Experimental results

formula & method & melting point [K] \\
\hline
AlCl3 (under its own vapour pressure, about 2.3 atm) & experiment & 465.7 \\
KAlSiO4 (hexagonal) & experiment & 2020 \\
Ge (diamond) & experiment & 1209 \\
CsBe2Cl5 (congruent) & experiment & 587 \\
Ra & experiment & 975 \\
BaTiO3 (perovskite) & experiment & 1898 \\
CdCsP3O9 & experiment & 996 \\
Li & experiment & 453.85 \\